Measured properties

According to lab measurements, SiO2 (low tridymite, mean linear) has a linear thermal expansion coefficient of 21 10⁻⁶/K.
In the laboratory, Zr (Im-3m, β (bcc)) shows a linear thermal expansion coefficient of 9.7 10⁻⁶/K.
According to lab measurements, Ti (hcp, 298 K) has a linear thermal expansion coefficient of 8.5 10⁻⁶/K.
According to lab measurements, Cr2O3 (R-3c, corundum, along c, 1743 to 1943 K) has a linear thermal expansion coefficient of 12.4 10⁻⁶/K.
In the laboratory, Pb (293 to 373 K) shows a linear thermal expansion coefficient of 29.5 10⁻⁶/K.
According to lab measurements, Ni (273 to 1173 K) has a linear thermal expansion coefficient of 16.44 10⁻⁶/K.
In the laboratory, CaF2 (323 K) shows a linear thermal expansion coefficient of 19.3 10⁻⁶/K.
In the laboratory, Sm0.2Ce0.8O1.9 (ceramic, in air) shows a linear thermal expansion coefficient of 12.1 10⁻⁶/K.
According to lab measurements, ZnS (F-43m, sphalerite, 300 K) has a linear thermal expansion coefficient of 6.14 10⁻⁶/K.
In the laboratory, SiO2 (amorphous, silica glass) shows a linear thermal expansion coefficient of 0.56 10⁻⁶/K.
According to lab measurements, Si3N4 (bulk value, 293 to 2173 K) has a linear thermal expansion coefficient of 3.6 10⁻⁶/K.
In the laboratory, CuInSe2 shows a linear thermal expansion coefficient of 7.1 10⁻⁶/K.
According to lab measurements, SiO2 (α-quartz, first-order coefficient at reference temperature, along c) has a linear thermal expansion coefficient of 7.48 10⁻⁶/K.
In the laboratory, CaO (1250 K) shows a linear thermal expansion coefficient of 14.29 10⁻⁶/K.
According to lab measurements, MgSnB2O6 (along a) has a linear thermal expansion coefficient of 4.6 10⁻⁶/K.
In the laboratory, La0.58Sr0.4Co0.2Fe0.8O3 (ceramic, oxygen-deficient, 98.5% dense, 293 to 973 K) shows a linear thermal expansion coefficient of 14.6 10⁻⁶/K.